Laboratory data

In the laboratory, Ce2O3 (O 1s, for O) shows a core-level binding energy of 530.3 eV.